Experimental results

formula	superconducting temperature (measured) [K]
PdTe2 (C6)	1.69
AlNb3 (Pm-3n, ceramic, A15, sintered)	17.1
Y0.5Pr0.5Ba2Cu3O7 (zero resistance, nominal oxygen content)	14
La1.92Sr0.08CuO4 (underdoped)	24.5
Tl2Ba2CaCu2O8 (2-1-2-2, oxygen content nominal)	110
Mo6Se8 (hR15)	6.3
Y0.5La0.5Ba2Cu3O7	87
Na2Cs0.88C60 (Pa-3)	8.3
TaSe3 (filamentary, not bulk, superconductivity; zero resistance)	1.7
KHgC8 (graphite intercalation compound)	1.9
Sn3Sb2	3.8
PrOs4Sb12	1.86
Zr (before hydrogen implantation)	0.61
PrOs4Sb12 (filled skutterudite, upper of two reported transitions)	1.85
VN (cubic)	8.2
YBa2Cu3O7 (bulk, optimally hole-doped)	90
Ti0.9904Fe0.0096 (α^m (martensitic, hexagonal))	2.7
YBa2Cu3O7 (oxygen content 6+z with z about 1)	92
Cu60Zr40 (amorphous, metallic glass)	0.31
YBa2Cu2.87Al0.13O7 (nominal O7, oxygen content not determined)	45
Nb3Sn (Pm-3n, beta-W type)	18.1
B4HoRh4 (B4LuRh4 type)	1.4
RhV3	0.38
Tl0.5Pb0.5Sr2Ca2Cu3O9 (1223, zero resistance)	115